Experiments find that PbTe (tracer, Pb-rich crystals, for Pb, 823 to 973 K) has an activation energy of diffusion of 1 eV.
Experiment gives Si (interstitial solute, for Na) an activation energy of diffusion of 0.72 eV.
Experiments find that SiO2 (amorphous, molecular diffusion of dissolved oxygen, for O2) has an activation energy of diffusion of 1.2 eV.
Experiment gives Si (high-temperature value, for O) an activation energy of diffusion of 2.5 eV.
Experiments find that SiO2 (amorphous, fused quartz, isotope 22Ne, for Ne, 713 to 1258 K) has an activation energy of diffusion of 0.49 eV.
Experiment gives Pb (Fm-3m, fcc, for Pb, 473 to 596 K) an activation energy of diffusion of 1.1 eV.
Experiments find that GaAs (undoped starting material, excess As pressure, for Sn, 1123 to 1373 K) has an activation energy of diffusion of 3.3 eV.
Experiments find that Fe (for N) has an activation energy of diffusion of 0.79 eV.
Experiment gives Si (singly negative defect term only, for As) an activation energy of diffusion of 4 eV.
Experiment gives W (Im-3m, bcc, self-diffusion, component assigned to monovacancy mechanism, for W) an activation energy of diffusion of 4.9 eV.
Experiments find that Hf (P63/mmc, α (hcp), for Hf, along c) has an activation energy of diffusion of 3.8 eV.
Experiment gives GaAs (atomic Si diffusion, for Si) an activation energy of diffusion of 2.5 eV.
Experiment gives SiC (for Si) an activation energy of diffusion of 7.2 eV.
Experiments find that AgCl (for Br, 577 to 700 K) has an activation energy of diffusion of 1.6 eV.
Experiment gives HfO2 (film, monoclinic, bulk tracer diffusion, approximate, for Zr) an activation energy of diffusion of 2.1 eV.
Experiments find that Si (for Ga, 1373 to 1623 K) has an activation energy of diffusion of 3.5 eV.
Experiments find that VC0.87 (for V) has an activation energy of diffusion of 4.1 eV.
Experiments find that GaAs (for Ag) has an activation energy of diffusion of 0.8 eV.
Experiments find that InAs (for Mg, 873 to 1173 K) has an activation energy of diffusion of 1.2 eV.
Experiments find that AgCl (for Cl, 598 to 716 K) has an activation energy of diffusion of 1.6 eV.
Experiments find that Mg2SiO4 (MgSiO3 buffered, for Mg, along [010], 1373 to 1658 K) has an activation energy of diffusion of 3.9 eV.
Experiments find that Fe (δ, for Al) has an activation energy of diffusion of 2.5 eV.
Experiment gives Fe (Im-3m, bcc, for C) an activation energy of diffusion of 0.88 eV.
Experiment gives Ar (solid, for Ar, 78 K) an activation energy of diffusion of 0.18 eV.
Experiments find that Nb (Im-3m, bcc, for O) has an activation energy of diffusion of 1.1 eV.
Experiment gives Pb0.965Sn0.035 (for Pb) an activation energy of diffusion of 0.87 eV.
Experiments find that Tl (hexagonal, for Tl, in the basal plane) has an activation energy of diffusion of 0.98 eV.
Experiments find that BaF2 (Fm-3m, fluorite, intrinsic, for F) has an activation energy of diffusion of 1.4 eV.
Experiment gives Nb (Im-3m, bcc, for C) an activation energy of diffusion of 1.4 eV.
Experiment gives CoO (self-diffusion, oxygen pressure 0.21 atm, for Co) an activation energy of diffusion of 1.6 eV.
Experiment gives Fe (Im-3m, δ, for O, 1623 to 1773 K) an activation energy of diffusion of 1 eV.
Experiment gives Cu (overall self-diffusion, for Cu) an activation energy of diffusion of 2.2 eV.